Q: What breakdown field has been measured for RbI?
A: 0.5 MV/cm.

Q: What breakdown field has been measured for RbCl?
A: 0.85 MV/cm.

Q: What breakdown field has been measured for SiC (6H, along c)?
A: 2.5 MV/cm.

Q: What breakdown field has been measured for C (Fd-3m, polycrystal, diamond)?
A: 3.5 MV/cm.